Laboratory data

formula	refractive index (measured)
Ag (film, at 550 nm)	0.055
LiNbO3 (at 532 nm, in the basal plane)	2.3117
CaPd(CN)4(H2O)5 (at 591 nm, orthorhombic, middle principal value)	1.602
ZnO (at 589 nm, zincite, anisotropic crystal)	2.01